Measured properties

Ce (P63/mmc, double hcp (ABAC), form obtained below -23 C on cooling) | experimental | unit cell a = 3.68 Å, c = 11.92 Å